Experimental results

compound, source, heat of fusion [kcal/mol]
TeF6 (cubic), experimental, 2.1
K2SO4 (I), experimental, 8.76
SnCl2, experimental, 3.05
Al (fcc), experimental, 2.6
FeCl2, experimental, 10
TeF4 (sublimation minus vaporisation enthalpy), experimental, 6.351
Rb, experimental, 0.52
Li (bcc), experimental, 0.72
NaNO3, experimental, 3.85
Ag, experimental, 2.66
ClNO (solid), experimental, 1.43
LiOH, experimental, 4.991
NH3 (solid), experimental, 1.3
GaAs, experimental, 19
CsCl, experimental, 4.96
Rb (bcc), experimental, 0.56
BrF3 (solid), experimental, 2.88
GeH4 (I), experimental, 0.2
"H2O (ice, at 0 C)", experimental, 1.435
S (after transition from rhombic to monoclinic), experimental, 0.4105
KBF4, experimental, 4.22
VCl4, experimental, 2.3
"DyTl3 (Pm-3m, AuCu3 type)", experimental, 14.98
ThCl4 (at melting temperature), experimental, 14.8